| compound | core-level binding energy [eV], lab-measured |
|---|---|
| NaN3 (1s, central N atom of azide, for N) | 403.7 |
| Sm (4d, spin-orbit pair not separated, for Sm) | 129 |
| Tl (4f7/2, for Tl) | 119 |
| WO3 (powder, monoclinic, 4f5/2, W6+, untreated, for W) | 37.7 |
| Ti (film, Ti 2p3/2, metallic component fitted in Ti/TiN composite coating, for Ti) | 454.1 |
| NaCl (2s, for Na) | 64.1 |
| Li2Si2O5 (polycrystal, O 1s, non-bridging oxygen, glass ceramic crystallized at 1 atm, for O) | 530.4 |
| LiNi0.79Co0.1Mn0.1Cr0.01O2 (2p3/2, fitted Cr6+ component, C 1s = 284.6 eV, for Cr) | 578.1 |
| Ta (3d3/2, for Ta) | 1790 |
| Cu2ZnSnS4 (4d5/2, for Sn) | 25.41 |
| LaMnO3 (3p, Mn4+ component, for Mn) | 49.4 |
| Tc (3d3/2, for Tc) | 257 |
| SrF2 (powder, 3d3/2; doped with 5 mol% Ce and 5 mol% Eu, nanocrystalline; C 1s at 284.8 eV, for Sr) | 135.3 |
| K2TaF7 (powder, 2p3/2, relative to vacuum, charging-corrected with C 1s = 290.0 eV, for K) | 298.2 |
| ZnO (P63mc, film, wurtzite, O 1s, lattice oxygen component, C 1s reference at 285.0 eV, nanostructured film, for O) | 530.2 |
| Se (3p1/2, relative to valence band top, for Se) | 166.5 |
| KBF4 (3s, charging-corrected, relative to vacuum, for K) | 38.8 |
| Bi2WO6 (powder, 4f7/2, C 1s at 284.8 eV, for W) | 35.4 |
| Co (3p1/2, relative to Fermi level, for Co) | 58.9 |
| Bi (5p1/2, for Bi) | 116.8 |
| Hf(IO3)4 (4d5/2, for Hf) | 216.9 |
| Cr (L2 (2p1/2), for Cr) | 583.7 |
| Pb (film, 4f7/2, approximate, metallic component in junction electrode, for Pb) | 137 |
| Cu2O (2p1/2, for Cu) | 952.7 |